Reported measurements

## As (gray form, 287 K)
Measured results
density: 5.727 g/cm³

## Cu (oxygen-free copper, 99.9%, 293 K)
Measured results
density: 8.94 g/cm³

## Pb(NS)2
Measured results
density: 4.2 g/cm³

## SiO2 (amorphous, film, CVD from SiCl2H2 + N2O at 900 °C)
Measured results
density: 2.2 g/cm³

## SnZrF6 (298 K)
Measured results
density: 4.21 g/cm³

## HfB (Fm-3m, NaCl type)
Measured results
density: 12.8 g/cm³

## MoCl3 (298 K)
Measured results
density: 3.714 g/cm³

## ZnS (cubic or hexagonal, not distinguished)
Measured results
density: 4.1 g/cm³